Measured properties

formula, source, unit cell
Pb2As2O7, measured, "a = 6.86 Å, b = 7.13 Å, c = 12.93 Å"
"NaYTiNbO6F (Fd-3m, pyrochlore)", measured, a = 10.26 Å
CuNMn3 (cubic), measured, a = 3.91 Å
"Cd4SiSe6 (α, monoclinic)", measured, c = 12.81 Å
"GeTe (GeTe(I), NaCl type (distorted), high-temperature modification)", measured, a = 6 Å
"LaCrO3 (perovskite, pseudo-cubic cell parameter)", measured, a = 3.88 Å
TiSi2 (TiSi2 type (C54)), measured, "a = 8.25 Å, b = 4.78 Å, c = 8.54 Å"
"S (α, orthorhombic, 298 K)", measured, "a = 10.5 Å, c = 24.6 Å"
"HoBa2Cu3O7 (film, epitaxial (001) MOCVD film on LaAlO3, oxygen annealed)", measured, c = 11.69 Å
"TlCoF3 (Pm-3m, cubic perovskite)", measured, a = 4.14 Å
EuBa2Cu3O7 (orthorhombic 123), measured, a = 3.84 Å
NiUO4 (β), measured, "a = 6.47 Å, b = 6.87 Å, c = 6.47 Å"